composition, source, unit cell
"PrB6 (cubic, CsCl type)", experimental, a = 4.13 Å
"Mg2B2O5 (H, triclinic)", experimental, "a = 6.18 Å, c = 3.11 Å"
"AlPO4 (P6422, high-quartz, high-temperature form)", experimental, "a = 5.029 Å, c = 11.05 Å"
"La2Fe6Al11 (R-3m, Th2Zn17 type, approximate composition, end of homogeneity range)", experimental, "a = 9.05 Å, c = 13.13 Å"
CaCl2 (orthorhombic), experimental, "a = 6.25 Å, b = 6.44 Å, c = 4.21 Å"
Ca4Al8Si16O48(H2O)16 (laumontite), experimental, "a = 15.04 Å, b = 13.17 Å"
"Ag5Cr3F14 (P4/mnc, powder, chiolite type, tetragonal, 298 K)", experimental, "a = 7.281 Å, c = 11.151 Å"
"Zr5Sn3 (P63/mcm, Mn5Si3 type)", experimental, a = 8.461 Å
"Co3Sn2 (high-temperature form, NiAs type)", experimental, a = 4.13 Å
"SmFe11Ti (I4/mmm, ThMn12 type)", experimental, "a = 8.56 Å, c = 4.8 Å"
YBa2Cu3O7 (orthorhombic), experimental, "a = 3.836 Å, b = 3.883 Å, c = 11.68 Å"
Pb9Sb10S23ClO0.5 (pillaite), experimental, a = 49.49 Å
AmF3 (hexagonal), experimental, "a = 7.044 Å, c = 7.225 Å"
"Fe2O3 (P41212, γ (maghemite), ordered vacancies, tetragonal)", experimental, a = 8.34 Å
IBr (293 K), experimental, "a = 4.903 Å, b = 6.993 Å, c = 8.931 Å"
LuH0.20 (775 K), experimental, "a = 3.541 Å, c = 5.638 Å"
Ba0.5La0.5Mn0.5Ti0.5O3 (cubic perovskite), experimental, a = 3.96 Å
"Mg3Nd (P63/mmc, β'' DO19, precipitate in Mg alloy)", experimental, "a = 6.4 Å, c = 5.2 Å"
Y2Pb(SiS4)2, experimental, a = 8.843 Å
Mg3Al4(PO4)4(OH)6(H2O)2 (souzalite), experimental, "a = 11.74 Å, b = 5.11 Å, c = 13.58 Å"
KN3 (I4/mcm), experimental, "a = 6.113 Å, c = 7.094 Å"
"PbTb3C (Pm-3m, cubic antiperovskite)", experimental, a = 4.902 Å
"KAlP2O7 (monoclinic, alternative cell with beta 122.5 deg)", experimental, "a = 7.32 Å, b = 9.76 Å, c = 9.11 Å"
Tl0.82V5S4.36Se3.64, experimental, "a = 17.841 Å, b = 3.383 Å, c = 8.741 Å"